Experiments find that Co (ε, hexagonal) has a Young's modulus of 210 GPa. Experiment gives Ge (derived from single-crystal elastic constants, along [011]) a Young's modulus of 138 GPa. Experiments find that ZrSiO4 (zircon, 298 K) has a Young's modulus of 195 GPa. Experiment gives AlAs (F-43m, zincblende, along [011]) a Young's modulus of 117.9 GPa. Experiments find that SiC (ceramic, sintered with additives, not fully dense) has a Young's modulus of 408 GPa. Experiment gives W0.74Re0.26 (296 K) a Young's modulus of 430 GPa. Experiments find that CdTe (along [001], 300 K) has a Young's modulus of 23.4 GPa. Experiment gives Au (polycrystal, worked, 291 K) a Young's modulus of 80 GPa. Experiment gives SiO2 (amorphous, fused silica) a Young's modulus of 69.6 GPa. Experiment gives Si (derived from single-crystal elastic constants, along [100]) a Young's modulus of 130.2 GPa. Experiment gives Ni (Fm-3m, fcc) a Young's modulus of 199.5 GPa. Experiment gives Al2O3 (ceramic, sintered cutting-tool alumina) a Young's modulus of 440 GPa. Experiments find that C (diamond) has a Young's modulus of 1030 GPa. Experiments find that Ni (approximate typical value) has a Young's modulus of 200 GPa. Experiments find that NbC (polycrystal, C/Nb 0.97, extrapolated to zero porosity, 298 K) has a Young's modulus of 510 GPa. Experiments find that Al2O3 (ceramic, approximate) has a Young's modulus of 402 GPa. Experiment gives SiC (ceramic, sintered, 1255 K) a Young's modulus of 385 GPa. Experiments find that BaTiO3 has a Young's modulus of 82 GPa. Experiment gives Be (P63/mmc, hcp) a Young's modulus of 290 GPa. Experiment gives H2O (ice) a Young's modulus of 9.2 GPa. Experiments find that MgSiO3 (ceramic) has a Young's modulus of 90 GPa. Experiment gives Ta (wire, 0.1 cm diameter) a Young's modulus of 193 GPa. Experiments find that Zn2Cu11 has a Young's modulus of 100.91 GPa. Experiment gives Lu (hcp, 300 K) a Young's modulus of 68.6 GPa. Experiments find that BeO (ceramic, unoriented body, extrapolated to zero porosity, 295 K) has a Young's modulus of 389 GPa. Experiments find that W (bcc) has a Young's modulus of 397 GPa. Experiments find that BN (ceramic, h-BN, 298 K) has a Young's modulus of 84 GPa. Experiments find that ZrB2 (P6/mmm, AlB2 type) has a Young's modulus of 489 GPa. Experiment gives Ir (294 K) a Young's modulus of 570 GPa. Experiment gives Au (polycrystal, cast, 99.995 wt% pure) a Young's modulus of 78.5 GPa. Experiment gives Be (P63/mmc, hcp) a Young's modulus of 290.28 GPa. Experiment gives CrSi2 a Young's modulus of 354.6 GPa.